Reported measurements

formula & method & thermal conductivity [W/(m K)] \\
\hline
BeO (ceramic, sintered, specific gravity 2.90, 373 K) & experiment & 201 \\
KI (80 K) & experiment & 13 \\
AgI (F-43m, polycrystal, sphalerite, pressed powder, 298 K) & experiment & 0.42 \\
Zn (298 K) & experiment & 121.3 \\
SiO2 (quartz, along c, 100 K) & experiment & 39 \\
Pt (1000 K) & experiment & 78.7 \\
(Y0.25Yb0.25Er0.25Lu0.25)2(Zr0.5Hf0.5)2O7 & experiment & 1.4 \\
Yb (β, 298 K) & experiment & 37 \\
Na2SO4(H2O)10 & experiment & 0.5 \\
Pb (commercially pure, at 60% of melting temperature) & experiment & 33 \\
SiO2 (quartz, along c, 373 K) & experiment & 7.95 \\
NaCl (at liquid air temperature) & experiment & 38 \\
KCl (Fm-3m, 250 K) & experiment & 8.5 \\
Si0.925H0.075 (amorphous, film, hydrogenated, sputtered, 0.2-1.5 um thick, 300 K) & experiment & 1.6 \\
Al2O3 (298 K) & experiment & 43 \\
Zr (293 K) & experiment & 22.9 \\
Ni (373 K) & experiment & 83.1 \\
Al2O3 (ceramic, corrected to zero porosity, 1273 K) & experiment & 6.15 \\
Pb (fcc, 293 K) & experiment & 34.8 \\
NbN & experiment & 7.99 \\
Be (fiber, 298 K) & experiment & 150 \\
RbCl (124 K) & experiment & 7.6 \\
(ZrO2)0.97(Y2O3)0.03 (ceramic, approximate value) & experiment & 3 \\
Np (α-Np, 300 K) & experiment & 6.3 \\
SiO2 (amorphous, optical fibre glass) & experiment & 1.38 \\
Bi4(SiO4)3 (ceramic, sintered at 900 °C) & experiment & 2.82 \\
Sb2Te3 (film, out-of-plane, 250 nm co-evaporated film, substrate at 423 K, 300 K) & experiment & 0.42 \\
MnSi (80 K) & experiment & 8.49 \\
Mg2SiO4 & experiment & 8 \\
NaCl (rock salt, 298 K) & experiment & 7 \\
Fe3O4 (magnetite, average of literature measurements, mostly 20-35 C, 298 K) & experiment & 6.5 \\
SiC (ceramic, sintered) & experiment & 58.5 \\